Values from experiment

Ba8Pd3.8Ge42.2 (diffraction) | measured | Debye temperature 265 K
LuIn3 (Grüneisen-Bloch fit to resistivity, resistivity) | measured | Debye temperature 151 K
Mg2SiO4 (elastic, 298 K) | measured | Debye temperature 760 K
Fe (bcc) | measured | Debye temperature 432 K